Mo2NiB2 is a metallic conductor, and has no band gap.

The band gap of Mo3Os is 0 eV, as it is metallic.